Measured properties

[experimental] MnAs (first-order transition to orthorhombic Pnma paramagnetic phase): Curie temperature = 313 K
[experimental] Cu4(OH)6Cl2 (monoclinic): Curie temperature = 6.5 K
[experimental] Co2BaFe16O27: Curie temperature = 753 K
[experimental] Fe0.075Pd0.925: Curie temperature = 193 K
[experimental] MnZn3 (hcp, disordered, quenched; approximate): Curie temperature = 250 K
[experimental] TbAl2: Curie temperature = 100 K
[experimental] La0.8Ba0.2Mn0.8Fe0.2O3: Curie temperature = 125.61 K
[experimental] BiMnO3 (film, approximate; thin film, similar to bulk): Curie temperature = 105 K
[experimental] NdOs4As12 (filled skutterudite): Curie temperature = 1.1 K
[experimental] Cr0.75CuRh1.25Se4 (spinel): Curie temperature = 190 K
[experimental] TbFe10Mo2 (I4/mmm, ThMn12 type): Curie temperature = 390 K
[experimental] Mn0.65Zn0.35Fe1.9Ti0.1O4: Curie temperature = 430 K